When (NH4)4P4O12 (orthorhombic) is measured, the unit cell is a = 10.42 Å, b = 10.82 Å.
Researchers measured KSbF6 (powder, cubic low-temperature form, low-temperature form) and found that its unit cell is a = 10.176 Å.
Researchers measured Ru (hP2) and found that its unit cell is a = 2.71 Å.
Researchers measured GeP (GaTe type, monoclinic) and found that its unit cell is a = 15.14 Å, b = 3.638 Å, c = 9.19 Å.
When Na2B4O5(OH)4(H2O)3 (R32, tincalconite, synthetic) is measured, the unit cell is a = 11.09 Å, c = 21.07 Å.
Researchers measured Ca(NH3)6Br2 (J1_1 (K2PtCl6 type)) and found that its unit cell is a = 10.73 Å.
When Ta3B2 (P4/mbm, U3Si2 type) is measured, the unit cell is a = 6.184 Å.
Researchers measured CaFe2(OH)(PO4)2 (melonjosephite) and found that its unit cell is a = 9.542 Å, b = 10.834 Å, c = 6.374 Å.
Researchers measured Na2(NH4)P3O9 (margarosanite type) and found that its unit cell is a = 6.918 Å, b = 9.412 Å, c = 7.006 Å.
Researchers measured SnO2 (P42/mnm, rutile, 298 K) and found that its unit cell is a = 4.737 Å, c = 3.186 Å.
Researchers measured Dy2SnS5 (orthorhombic) and found that its unit cell is a = 11.14 Å, b = 7.75 Å, c = 3.86 Å.
Researchers measured TlCu4Se3 (P4/mmm) and found that its unit cell is a = 3.975 Å, c = 9.834 Å.
When Ba0.5TaO3 (P4/mbm, tetragonal tungsten bronze) is measured, the unit cell is a = 12.6 Å, c = 3.95 Å.
When FeTiO3 (R-3, ilmenite) is measured, the unit cell is a = 5.088 Å, c = 14.08 Å.
When Zr4Co2O (Fd-3m, eta (filled Ti2Ni type)) is measured, the unit cell is a = 12.18 Å.
When MnSiO3 (rhodonite) is measured, the unit cell is a = 7.616 Å, b = 11.851 Å, c = 6.707 Å.